Reported measurements

formula & method & density [g/cm³] \\
\hline
FeCr2O4 (chromite, average for mineral) & experiment & 4.6 \\
Tm (printed as relative density, 293 K) & experiment & 9.321 \\
GdAl (rhombic) & experiment & 6.374 \\
Al2O3 (platelets) & experiment & 3.986 \\
PbSnS2 (teallite) & experiment & 6.501 \\
Pb0.93La0.07(Zr0.65Ti0.35)0.9825O3 (ceramic) & experiment & 7.84 \\
CrP (Pnma, powder, MnP type) & experiment & 5.46 \\
Co(NH3)6Cl3 (C2/m) & experiment & 1.707 \\